Ag2In2SiS6 (monoclinic, incongruent) by measurement -> melting point 860 °C